Table 9. Forbidden gap of some solids
Material	$E_g$ (eV)
PtTe	0
platinum digermanide (PtGe₂)	0